[measured] CdTe0.94Se0.06 (main mode of mixed crystal, 293 K): zone-centre LO phonon = 166 cm⁻¹
[measured] GaAs (F-43m, zincblende): zone-centre LO phonon = 292.37 cm⁻¹
[measured] LiCl: zone-centre LO phonon = 398 cm⁻¹
[measured] Zn0.84Mn0.16Se (bulk, unstrained): zone-centre LO phonon = 253 cm⁻¹
[measured] InP (cubic): zone-centre LO phonon = 345 cm⁻¹
[measured] NaI (Fm-3m, NaCl type): zone-centre LO phonon = 180 cm⁻¹
[measured] BP (F-43m, zincblende): zone-centre LO phonon = 827 cm⁻¹
[measured] KCl (Fm-3m, NaCl type): zone-centre LO phonon = 205 cm⁻¹